In the laboratory, RbMnF4 (medium equatorial bond, first Mn site, for Mn-F, 9.6 K) shows a bond length of 2 Å.
In the laboratory, Ca2AsO4Cl (Pbcm, spodiosite, As-O(2), for As-O) shows a bond length of 1.7 Å.